Values from experiment

formula, source, static permittivity
"Al2O3 (ceramic, 99.5% Al2O3, dense)", experimental, 9.3